Experiment gives Cr0.977Fe0.023 (polycrystal) a Néel temperature of 278 K.
Experiment gives YFeO3 a Néel temperature of 650 K.
Experiments find that NdAlGa (P6/mmm, AlB2 type) has a Néel temperature of 2.5 K.
Experiment gives EuFeO3 (orthoferrite) a Néel temperature of 662 K.
Experiments find that Ni3B7O13I (boracite) has a Néel temperature of 120 K.
Experiments find that CuBeF4(H2O)5 (Cu chain sublattice at (0,0,0), ordering in applied field) has a Néel temperature of 0.091 K.
Experiments find that MnS2 has a Néel temperature of 48.2 K.
Experiments find that FeCl2 has a Néel temperature of 24 K.
Experiment gives SmNi2B2C (approximate magnetic ordering temperature) a Néel temperature of 10 K.
Experiment gives NiS (hexagonal, NiAs type, first-order transition, sample-dependent with stoichiometry, at 1 atm) a Néel temperature of 230 K.
Experiment gives TbMo6S8 (R-3, powder, Chevrel phase, rhombohedral) a Néel temperature of 1.05 K.
Experiments find that Pr0.65Ca0.35MnO3 (zero-field-cooled magnetization peak, pseudo-CE antiferromagnetic order) has a Néel temperature of 149 K.
Experiments find that UNi2Al3 (incommensurate spin-density wave) has a Néel temperature of 4.6 K.
Experiment gives ZnFe2O4 (Fd-3m, spinel) a Néel temperature of 10.5 K.
Experiments find that NiO (approximate) has a Néel temperature of 507 K.
Experiment gives BaCu2Si2O7 a Néel temperature of 8 K.